It takes about 2.2 eV to lift an electron across the band gap of ZnGa2Se4.

The band gap of Cs2ZnGe3Se8 is 2.31 eV.

Ag0.25Zn0.75 is a metal, with no band gap.

Take the band gap of ZnSnO3 to be 3.5 eV.

For ZnTa2O6, $E_g$ = 4.36 eV.

The band gap of CeZn is 0 eV, as it is metallic.